Reported measurements

compound & method & hole mass [m_e] \\
\hline
InAs (average over warped surface, heavy holes) & experiment & 0.41 \\